Task: give the experimental result for PtMnSb (half-Heusler).
Answer: unit cell a = 6.21 Å

Q: What unit cell has been measured for Ar (Fm-3m, fcc, lower-temperature entry of two)?
A: a = 5.31 Å.

Task: give the experimental result for Ga2Se3 (monoclinic, ordered vacancies).
Answer: unit cell b = 11.652 Å, c = 6.649 Å

Q: What unit cell has been measured for Y2O2SO4 (powder)?
A: a = 13.281 Å, b = 4.141 Å, c = 8.015 Å.